Values from experiment

As measured, CoFe2O4 (powder, A (tetrahedral) site, 200-500 nm particles, for Fe, 298 K) is found to have a hyperfine field of 48.8 T.

As measured, Ni (at dilute implanted Dy impurity, first component, extrapolated to 0 K, for Dy) is found to have a hyperfine field of 585 T.

Fe2.75Cr0.25Al0.5Si0.5 (Fe with 8 Fe nearest neighbours (B site), for Fe, 298 K) was studied experimentally, and its hyperfine field equals 28.06 T.

Fe2O3 (R-3c, hematite, natural hematite in weathered trachyte, for Fe, 293 K) was studied experimentally, and its hyperfine field equals 50.4 T.

As measured, Fe92Sc8 (amorphous, average of field distribution, for Fe, 4.2 K) is found to have a hyperfine field of 22.9 T.

As measured, Gd (for Gd) is found to have a hyperfine field of 35 T.

Cu0.9Ni0.1Cr2O4 (spinel, Ni2+ at tetrahedral site, for Ni, 5 K) was studied experimentally, and its hyperfine field equals 80 T.

As measured, Gd2Fe14C (4g site, for C, 4.2 K) is found to have a hyperfine field of 2.38 T.

Fe3O4 (magnetite, sextet with isomer shift 0.81 mm/s, for Fe, 77 K) was studied experimentally, and its hyperfine field equals 49.9 T.

As measured, Fe5Si3 (site d, component in multiphase sample, possibly amorphous, for Fe) is found to have a hyperfine field of 11.9 T.

As measured, Fe0.88Si0.12 (Fe with 4 Si nearest neighbours, for Fe) is found to have a hyperfine field of 18.78 T.

As measured, Pd (dilute Fe impurity in Pd, saturation value, for Fe) is found to have a hyperfine field of 29.5 T.

Sm3Fe5O12 (Ia-3d, garnet, tetrahedral d site, first orientation (intensity 2 of 4:2:4), for Fe, 295 K) was studied experimentally, and its hyperfine field equals 40.8 T.

Er (for Er, 4.2 K) was studied experimentally, and its hyperfine field equals 748 T.

As measured, RbFeF3 (powder, site I, stress-free, for Fe, 42 K) is found to have a hyperfine field of 26 T.

As measured, Nd (cubic site, for Nd) is found to have a hyperfine field of 225 T.

Nd3Fe24.5Cr4.5 (Fe site type 5, for Fe, 4.2 K) was studied experimentally, and its hyperfine field equals 11.5 T.

Ni (dilute 119Sn impurity from implanted 119Sb at vacancy-associated site, not substitutional site, no Lorentz field correction, for Sn, 4.2 K) was studied experimentally, and its hyperfine field equals 7.1 T.

As measured, FeOOH (feroxyhyte (δ), sextet with 32% area, for Fe, 4.2 K) is found to have a hyperfine field of 49.3 T.

Nd3Fe24.5Cr4.5 (Fe site type 1, for Fe, 4.2 K) was studied experimentally, and its hyperfine field equals 27.3 T.

As measured, La0.33333Sr0.66667FeO3 (powder, perovskite, Fe5+ site, for Fe, 200 K) is found to have a hyperfine field of 23.8 T.

As measured, FeOOH (lepidocrocite, second of two listed sextets, for Fe, 4.2 K) is found to have a hyperfine field of 44 T.

As measured, Fe0.8Cu0.2 (powder, bcc, average over field distribution, ball-milled nanocrystalline solid solution, for Fe, 78 K) is found to have a hyperfine field of 31.87 T.

Fe3Si (DO3, site B; component in milled and annealed Al2O3 composite, for Fe, 298 K) was studied experimentally, and its hyperfine field equals 30.9 T.